Experimental results

formula	band gap (experimental) [eV]
CuInSe2 (direct, low temperature)	1.1
SiC (R3m, 15R, indirect, exciton energy gap, exciton binding energy not added, photoluminescence, 6 K)	3.0
SiC (hexagonal, indirect, 300 K)	3.0
Si (probably optical gap)	1.1
Ga0.5In0.5P (direct)	1.9
AlB12 (α, tetragonal, thermal gap, from data above about 1000 K, intrinsic electrical conductivity)	2.2
OsSi2 (approximate, from high-temperature resistivity, electrical resistivity)	1.4
SiC (P63mc, 2H, conduction band minimum labelled X, 2 K)	3.3